Reported measurements

Measurements on (Fe0.93Mo0.07)80B10C10 (amorphous) yield a spin-wave stiffness of 85 meV Å².

By experiment, one obtains for Ni (Fm-3m, fcc) a spin-wave stiffness of 555 meV Å².

By experiment, one obtains for Fe0.630Ni0.370 a spin-wave stiffness of 102 meV Å².

By experiment, one obtains for Co75Si15B10 (amorphous) a spin-wave stiffness of 189 meV Å².

By experiment, one obtains for Fe0.53Co0.47 (bcc) a spin-wave stiffness of 800 meV Å².

By experiment, one obtains for Fe0.614Ni0.386 a spin-wave stiffness of 124 meV Å².